- Sb (in the basal plane, 293 to 673 K): linear thermal expansion coefficient (measured) 8.1 10⁻⁶/K
- CaAl2Si2O8 (anorthite, triclinic, 373 to 473 K): linear thermal expansion coefficient (measured) 4.5 10⁻⁶/K
- Be (293 to 973 K): linear thermal expansion coefficient (measured) 16.8 10⁻⁶/K
- Y2SiO5 (monoclinic C, along a): linear thermal expansion coefficient (measured) 9.5 10⁻⁶/K
- PbTiO3 (perovskite, 173 to 873 K): linear thermal expansion coefficient (measured) -5.4 10⁻⁶/K
- BN (P63mc, wurtzite (w-BN)): linear thermal expansion coefficient (measured) 2.7 10⁻⁶/K
- FeB (approximate, 673 to 1273 K): linear thermal expansion coefficient (measured) 12 10⁻⁶/K
- W (certified reference material, 300 K): linear thermal expansion coefficient (measured) 4.44 10⁻⁶/K
- TiO2 (ceramic, high density): linear thermal expansion coefficient (measured) 8.9 10⁻⁶/K
- GeS2 (amorphous): linear thermal expansion coefficient (measured) 7 10⁻⁶/K
- CaTiO3 (perovskite, 298 to 1273 K): linear thermal expansion coefficient (measured) 14.05 10⁻⁶/K
- Ba2Ti9O20 (ceramic, commercial substrate): linear thermal expansion coefficient (measured) 9.1 10⁻⁶/K
- Al2Mo3O12 (orthorhombic, mean linear, above 473 K transition): linear thermal expansion coefficient (measured) -2.83 10⁻⁶/K
- Si3N4 (ceramic, hot isostatic pressed, 313 to 1073 K): linear thermal expansion coefficient (measured) 3 10⁻⁶/K
- Al2O3 (ruby, Cr-doped (ruby), in the basal plane): linear thermal expansion coefficient (measured) 5 10⁻⁶/K
- K2SO4 (arcanite, along a, 298 K): linear thermal expansion coefficient (measured) 36.16 10⁻⁶/K
- Mn (gamma, 273 to 373 K): linear thermal expansion coefficient (measured) 14 10⁻⁶/K
- Mg2Al4Si4.55Ge0.45O18 (hexagonal cordierite (indialite structure), along c, 298 to 1083 K): linear thermal expansion coefficient (measured) -0.3 10⁻⁶/K
- CaAl4O7 (1673 K): linear thermal expansion coefficient (measured) 4.4 10⁻⁶/K
- CsCl (Pm-3m, CsCl structure, 600 K): linear thermal expansion coefficient (measured) 62 10⁻⁶/K
- FeTe2 (along c, 400 K): linear thermal expansion coefficient (measured) 7 10⁻⁶/K
- V2O5 (orthorhombic, along c, 298 to 873 K): linear thermal expansion coefficient (measured) 8 10⁻⁶/K
- Y2W3O12 (orthorhombic, along c, 473 to 1073 K): linear thermal expansion coefficient (measured) -6.68 10⁻⁶/K
- Cu (typical value for pipe material): linear thermal expansion coefficient (measured) 16.9 10⁻⁶/K